[measured] NaCs2Co(NO2)6 (J2_1 or related): unit cell = a = 10.7 Å
[measured] Mo2C (β, orthorhombic): unit cell = a = 4.733 Å, b = 6.034 Å, c = 5.206 Å
[measured] BaV2(P2O7)2 (α): unit cell = a = 10.621 Å, b = 10.469 Å, c = 9.706 Å
[measured] V2AlC (MAX phase): unit cell = a = 2.91 Å, c = 13.1 Å